Laboratory data

- YFe10Si2 (I4/mmm, ThMn12 type): unit cell (measured) a = 8.373 Å, c = 4.737 Å